Researchers measured CsF (Fm-3m, polycrystal, NaCl structure, Voigt-Reuss-Hill average of single-crystal constants, 298 K) and found that its Poisson's ratio is 0.323.

Researchers measured PbS (polycrystal, cubic, 293 K) and found that its Poisson's ratio is 0.27.

Researchers measured NbO2 (tetragonal, Hill average from single-crystal constants, 298 K) and found that its Poisson's ratio is 0.318.

Researchers measured C (Fd-3m, (111) face, diamond, (111) plane, transverse-induced elongation, 298 K) and found that its Poisson's ratio is 0.0435.

Researchers measured Cu (99.90% pure) and found that its Poisson's ratio is 0.35.

Researchers measured ZrO2 and found that its Poisson's ratio is 0.23.

When NbC (298 K) is measured, the Poisson's ratio is 0.22.

Researchers measured Y (polycrystal, 298 K) and found that its Poisson's ratio is 0.24.

When Si3N4 (bulk value) is measured, the Poisson's ratio is 0.3.

When Cu0.546Ni0.193Zn0.261 (polycrystal, 298 K) is measured, the Poisson's ratio is 0.333.

Researchers measured Si and found that its Poisson's ratio is 0.266.

Researchers measured Bi12GeO20 (cubic, Hill average of single-crystal constants, adiabatic, 295 K) and found that its Poisson's ratio is 0.216.